Experimental results

Experiments find that RbBr (Fm-3m, NaCl structure, square of refractive index) has an electronic permittivity of 2.33. Experiment gives GaAs (amorphous, film, flash-evaporated, 298 K) an electronic permittivity of 13.